Experimental results

| formula | Young's modulus [GPa], measured |
|---|---|
| Pd (fcc, along [110]) | 129 |
| B4C (ceramic, hot pressed, minor secondary phases) | 446 |
| Au (polycrystal, random orientation) | 79.43 |
| ZrC | 420 |
| Si3N4 (whisker, along whisker axis) | 360 |
| C (Fd-3m, film, diamond, CVD film) | 1050 |
| SiO2 (amorphous, fused silica, 293 K) | 77.5 |
| Cu0.71Zn0.29 (298 K) | 104 |
| Si3N4 (whisker, tensile modulus along whisker axis) | 386 |
| SiO2 (ceramic, trigonal, polycrystal average computed from measured single-crystal data, 293 K) | 95 |
| Al2O3 (ceramic, 99.8% alumina) | 386 |
| Ta (bcc) | 186.2 |
| Ti2AlN (MAX phase, hexagonal) | 286 |
| Si3N4 (ceramic, pressureless sintered, density 3.20 g/cm3) | 270 |
| Si3N4 (ceramic, sintered, 293 K) | 280 |
| SiO2 (amorphous, fused quartz) | 68.6 |
| Mg (polycrystal, forged, 99.95% Mg, 293 K) | 45 |
| CoCrFeMnNi (polycrystal, fcc, diffraction modulus of oriented grains in polycrystal, along [111]) | 222.6 |
| Pt0.899Ir0.101 (298 K) | 202.3 |
| Ba2DyAlO5 | 117 |
| Al2O3 (γ) | 250 |
| Cu (polycrystal, oxygen-free copper, half-hard temper) | 125 |
| BeO (ceramic, 99% BeO ceramic) | 320 |
| Al71Pd20Mn9 (icosahedral quasicrystal) | 200 |
| Ce (low reliability, 293 K) | 30 |
| TiAl3 | 220 |
| Bi0.5Sb1.5Te3 (polycrystal, zone melted, parallel to growth direction) | 59 |
| Mg (minimum over directions, along 53.3 deg from c) | 42.8 |
| Fe (polycrystal, cold-rolled textured sheet, along rolling direction) | 225 |
| SiC (bulk) | 480 |
| SiC (VLS whisker, along whisker axis, 298 K) | 580 |
| B4C (ceramic) | 475 |